Values from experiment

In the laboratory, LaRh3B2 (P6/mmm, CeCo3B2 type) shows a unit cell of a = 5.48 Å, c = 3.137 Å.

In the laboratory, GaMo4Se8 (F-43m, powder, lacunar spinel) shows a unit cell of a = 10.177 Å.

In the laboratory, CuSbS2 (wolfsbergite, Pbnm setting) shows a unit cell of a = 14.456 Å, b = 6.008 Å, c = 3.784 Å.

According to lab measurements, UPtAl (P-62m, Fe2P type, along c) has a unit cell of c = 4.127 Å.

In the laboratory, CaRuO3 (orthorhombic perovskite) shows a unit cell of a = 5.36 Å, b = 5.53 Å, c = 7.67 Å.

In the laboratory, Mn (P4132, β, quenched from 820 C) shows a unit cell of a = 6.311 Å.

According to lab measurements, AlKHP3O10 has a unit cell of a = 11.619 Å, b = 4.905 Å, c = 8.614 Å.

In the laboratory, V (Im-3m, bcc, 1773 K) shows a unit cell of a = 3.085 Å.

In the laboratory, InYS3 (β, cubic) shows a unit cell of a = 10.65 Å.

According to lab measurements, LiCo0.2Ni0.4Mn0.4O2 (R-3m, powder, layered, synthesised at 800 C) has a unit cell of a = 2.868 Å, c = 14.239 Å.

In the laboratory, MnH(SeO3)(Se2O5) shows a unit cell of a = 7.451 Å, b = 12.583 Å, c = 7.575 Å.

In the laboratory, CeK(PO3)4 (type II) shows a unit cell of a = 7.236 Å, b = 13.168 Å, c = 9.99 Å.